According to lab measurements, CoSO4(H2O)7 (at 589 nm, bieberite, middle principal value) has a refractive index of 1.483.